Tb (293 K) | experimental | Young's modulus 57.5 GPa
SiC (α (hexagonal)) | experimental | Young's modulus 480 GPa
Be (whisker, along its axis) | experimental | Young's modulus 300 GPa
TiC (fcc) | experimental | Young's modulus 470 GPa
MgO (whisker) | experimental | Young's modulus 344.5 GPa
Pt (1173 K) | experimental | Young's modulus 133 GPa
FeS2 (pyrite) | experimental | Young's modulus 299.9 GPa
Bi6Cu2Se3BrO6 (polycrystal) | experimental | Young's modulus 64.5 GPa
U (polycrystal, alpha, 298 K) | experimental | Young's modulus 186 GPa
Ca0.07Ba0.23Co3.95Ni0.05Sb12 (Im-3, polycrystal, skutterudite, 96% dense, 298 K) | experimental | Young's modulus 134 GPa
Cd (polycrystal, cast block, average over directions) | experimental | Young's modulus 69.3 GPa
AlN (ceramic, sintered engineering ceramic, bending, 298 K) | experimental | Young's modulus 320 GPa
Er (polycrystal, 298 K) | experimental | Young's modulus 73.1 GPa
Cu50Zr50 (amorphous, 293 K) | experimental | Young's modulus 85.3 GPa
Ba8Cu5Si18Ge23 (clathrate, 298 K) | experimental | Young's modulus 111 GPa
InSb (p-type, along [111]) | experimental | Young's modulus 74.5 GPa
Ti0.45Cr0.55N (film, vacuum-arc coating, 0.5 kV pulsed bias) | experimental | Young's modulus 359 GPa
Re (293 K) | experimental | Young's modulus 466 GPa
K | experimental | Young's modulus 3.5 GPa
Tb | experimental | Young's modulus 56 GPa
MgO (derived from single-crystal elastic compliances, along [110], 298 K) | experimental | Young's modulus 316.4 GPa
Ni (nominal value, 300 K) | experimental | Young's modulus 210 GPa
SiO2 (P3221, α-quartz) | experimental | Young's modulus 95 GPa
SiC (ceramic, sintered, 1673 K) | experimental | Young's modulus 383 GPa
TiB2 (hexagonal) | experimental | Young's modulus 530 GPa
Ag (along [100]) | experimental | Young's modulus 43.12 GPa
SiO2 (amorphous, vitreous silica, under 100 ppm water, 1273 K) | experimental | Young's modulus 81.1 GPa
Si3N4 (ceramic, hot-pressed) | experimental | Young's modulus 284.4 GPa
Fe (bcc) | experimental | Young's modulus 211 GPa
Al2O3 (R-3c, polycrystal, α, continuous fibre, 98% dense) | experimental | Young's modulus 379 GPa
Al (rounded engineering value) | experimental | Young's modulus 70 GPa
Cu0.951Zn0.049 (polycrystal, 95 Cu, 5 Zn by weight, rolled strip, grain size 0.050 mm) | experimental | Young's modulus 117 GPa